Experiment gives MnF2 (298 K) a formation enthalpy of -795 kJ/mol.

Experiments find that PrO2 (298 K) has a formation enthalpy of -965 kJ/mol.

Experiments find that Ca3(PO4)2 (β, low-temperature form, 298 K) has a formation enthalpy of -4120 kJ/mol.

Experiments find that K2MoO4 (monoclinic) has a formation enthalpy of -1500 kJ/mol.

Experiment gives MgSO3(H2O)6 (R3, 298 K) a formation enthalpy of -2820 kJ/mol.

Experiments find that N2H5ClO4 (solid) has a formation enthalpy of -180 kJ/mol.

Experiments find that NaN3 (298.15 K) has a formation enthalpy of 22 kJ/mol.

Experiment gives NH4Br (cubic, 298 K) a formation enthalpy of -271 kJ/mol.

Experiment gives Ta2Si (tetragonal) a formation enthalpy of -126 kJ/mol.

Experiments find that HgS (black (metacinnabar)) has a formation enthalpy of -54 kJ/mol.

Experiments find that PbSO4 (anglesite, 298 K) has a formation enthalpy of -918 kJ/mol.

Experiments find that ZnS (F-43m, sphalerite, 298 K) has a formation enthalpy of -205 kJ/mol.